Values from experiment

CrCl2 (298 K) by measurement -> heat capacity 17 cal/(mol K)
AuPb2 (298 K) by measurement -> heat capacity 20 cal/(mol K)
Tb (P63/mmc, hcp) by measurement -> heat capacity 6.8 cal/(mol K)
Mo (298 K) by measurement -> heat capacity 5.6 cal/(mol K)
Ni (α, 300 K) by measurement -> heat capacity 6.2 cal/(mol K)
Sr2SiO4 (298 K) by measurement -> heat capacity 31 cal/(mol K)
K2SO4 (298 K) by measurement -> heat capacity 31 cal/(mol K)
AgSCN (thiocyanate, 298 K) by measurement -> heat capacity 15 cal/(mol K)
PbS (298 K) by measurement -> heat capacity 12 cal/(mol K)
GeTe (298 K) by measurement -> heat capacity 12 cal/(mol K)
Cr2N (298 K) by measurement -> heat capacity 17 cal/(mol K)
CaO (298 K) by measurement -> heat capacity 10 cal/(mol K)